CuInGeSe4 and BaZnGeSe4 have energy gaps of 1.26 and 2.46 eV, respectively. For Mo5Ge3, the energy gap is zero. CsBa2GeS4Cl exhibits an energy gap of around 3.33 eV. It takes about 1.88 eV to lift an electron across the energy gap of Cu2BaGeSe4. The energy gap in Li2SrGeS4 amounts to approximately 3.75 eV. UFe2Ge2 has no energy gap: it is a metal. E_g(GeBi4Te7) = 0.21 eV. Ge30P16Te8 is known to have an energy gap of about 0.62 eV. The accepted value for the energy gap of K3GeS3(OH)(H2O) is about 3.7 eV.